Reported measurements

compound & method & hyperfine field [T] \\
\hline
Fe (dilute W impurity in Fe host, for W) & experiment & 71 \\